Laboratory data

In the laboratory, Si (intrinsic, 77 K) shows a hole mobility of 1 m²/(V s).

According to lab measurements, Bi (along c, 300 K) has a hole mobility of 0.21 m²/(V s).